Reported measurements

Task: give the experimental result for H2O (Fd-3m, cubic ice).
Answer: unit cell a = 6.36 Å

Task: give the experimental result for Na7Cr4(PO4)(P2O7)4.
Answer: unit cell a = 14.061 Å, c = 6.306 Å

Q: What unit cell has been measured for Ni5P4 (P63mc, Ni5P4 type, annealed at 700 C, with NiP2)?
A: a = 6.793 Å.

Q: What unit cell has been measured for HgCr2S4 (Fd-3m, spinel)?
A: a = 10.201 Å.

Q: What unit cell has been measured for Nd2Te5 (Nd2Te5 type)?
A: c = 4.38 Å.

Q: What unit cell has been measured for Ni3Sn2 (P63/mmc, B8_2)?
A: a = 4.12 Å, c = 5.2 Å.

Task: give the experimental result for Ni2P (P-62m, powder, Fe2P type).
Answer: unit cell a = 5.859 Å

Q: What unit cell has been measured for ZrC (Fm-3m, B1)?
A: a = 4.698 Å.

Q: What unit cell has been measured for Fe2O3 (maghemite, primitive cubic cell)?
A: a = 8.351 Å.

Task: give the experimental result for Rh1.2Co0.8MnSn (Fm-3m, L2_1 Heusler).
Answer: unit cell a = 6.148 Å

Q: What unit cell has been measured for SiO2 (P42/mnm, rutile, 300 K)?
A: a = 4.177 Å, c = 2.665 Å.

Task: give the experimental result for CaSiO3 (wollastonite-1A).
Answer: unit cell a = 10.1 Å, b = 11.05 Å, c = 7.3 Å

Task: give the experimental result for TiH2 (Fm-3m, C1).
Answer: unit cell a = 4.44 Å

Q: What unit cell has been measured for Ce0.5Y0.5PdAl (P-62m, ZrNiAl type, phase 2 of two coexisting isostructural phases, nominal composition, low-temperature setup, 298 K)?
A: a = 7.192 Å, c = 4.147 Å.

Q: What unit cell has been measured for Nd(Ti0.5Mo0.5)O4 (I41/a, scheelite)?
A: a = 5.201 Å, c = 11.457 Å.

Q: What unit cell has been measured for BaB6 (cubic)?
A: a = 4.252 Å.